Measured properties

composition & method & superconducting temperature [K] \\
\hline
Tl0.6Pb0.2Bi0.2Sr1.7Ba0.3Ca2Cu3O9 (P4/mmm, ceramic, Tl-1223, zero resistance, as-synthesized, approximate) & experiment & 113 \\
Al (film) & experiment & 5.7 \\
YBa2Cu3O6.7 & experiment & 65 \\
YBa2Cu3O7 (slightly oxygen-deficient (O7-)) & experiment & 92 \\
Ti60Nb40 (β (bcc)) & experiment & 8 \\
HgBa2CaCu2O6 & experiment & 127 \\
LaRhSi3 (I4mm, BaNiSn3 type) & experiment & 2.3 \\
Pb (zero-disorder value) & experiment & 7.2 \\
B2Ir3La (hP6 (CaCu5)) & experiment & 1.6 \\
C8KHg (stage-2 graphite intercalation compound) & experiment & 1.9 \\
Si (B-doped) & experiment & 0.4 \\
La1.85Sr0.15CuO4 (oxygen content 4-y) & experiment & 40 \\
HgBa2Ca2Cu3O8.29 (Hg1223, onset) & experiment & 135 \\
(Pd0.55Cu0.45)H0.7 & experiment & 17 \\
K2RbC60 (fcc) & experiment & 22 \\
NbN (film, sputtered in nitrogen, highest value) & experiment & 14 \\
NbRe (P42/mnm, CrFe type (tetragonal)) & experiment & 2 \\
Nb3Si (Pm-3n, A15, crystalline) & experiment & 18 \\
La1.86Sr0.14CuO4 & experiment & 37 \\
Ru (hexagonal) & experiment & 0.47 \\
Co3Th7 (P63mc, D10_2) & experiment & 1.8 \\
LaMo6S8 (hR15) & experiment & 7.1 \\